Measured properties

## Sb (for Sb-Sb)
Lab-measured results
bond length: 2.904 Å

## Er (hcp, for Er-Er, 293 K)
Lab-measured results
bond length: 3.466 Å

## Am (α, hP4, for Am-Am, 298 K)
Lab-measured results
bond length: 3.451 Å

## Cs2(UO2)2V2O8 (mean of 6 nearest O, for Cs-O)
Lab-measured results
bond length: 3.16 Å

## PbTiO3 (Pm-3m, cubic perovskite, for Ti-O, 808 K)
Lab-measured results
bond length: 1.98 Å

## YB2C2 (P-42c, tetragonal, for Y-B)
Lab-measured results
bond length: 2.75 Å

## AuAg3Te2 (petzite, shortest, for Au-Ag)
Lab-measured results
bond length: 3.09 Å

## BaCO3 (Pnma, witherite, mean of 3 distances, for C-O)
Lab-measured results
bond length: 1.287 Å

## Pr2O3 (La2O3 type, mean M-O distance, for Pr-O)
Lab-measured results
bond length: 2.523 Å

## Cs2UNb6Cl15O3 (mean, apical (outer) Cl ligand, for Nb-Cl)
Lab-measured results
bond length: 2.581 Å

## AlAs (F-43m, zincblende, for Al-As)
Lab-measured results
bond length: 2.44 Å

## BaCeO3 (perovskite, for Ba-O)
Lab-measured results
bond length: 3.09 Å